formula & method & thermal conductivity [W/(m K)] \\
\hline
Al6Si2O13 (mullite, approximate, 1673 K) & experiment & 3.5 \\
Pb (77 K) & experiment & 41 \\
Zn (solid phase) & experiment & 100 \\
Mg2Al4Si5O18 (ceramic, cordierite, 373 K) & experiment & 2.6 \\
Pt0.697Ir0.303 & experiment & 15 \\
Ag (600 K) & experiment & 411 \\
Bi2Te3 (3e+17 carriers per cm³, n-type, carriers at 77 K, 80 K) & experiment & 6.4 \\
Sn (pure, 273.15 K) & experiment & 66 \\
CaSO4 (polycrystal, anhydrite, mineral aggregate, average over orientations, 298 K) & experiment & 4.8 \\
BeO (1273 K) & experiment & 29 \\
B (200 K) & experiment & 56 \\
Yb0.2Y1.8O3 (ceramic, 298 K) & experiment & 6.1 \\
WTaVTiCr (298 K) & experiment & 14 \\
BeO (typical value, 873.2 K) & experiment & 61 \\
ZrSi (293 K) & experiment & 16 \\
Ti2SC (211 MAX phase, lattice part, 298 K) & experiment & 30 \\